Table 2. Band gap of some solids
Material	E_g (eV)
UCo2Zn20	0
Zn3P2	1.5
ZnTiO3	3.1
Cs2ZnGe3Se8	2.31
ZnAg	0
ZnSc2S4	2.1